Measured properties

| composition | superconducting temperature [K], experimental |
|---|---|
| Tl2Ba2Ca2Cu3O10 (ceramic, 2223, tetragonal, zero resistance; as-sintered in O2; nominal Tl1.7Ba2Ca2.3Cu3Oz) | 117.9 |
| CeCu2Si2 (sample dependent) | 0.64 |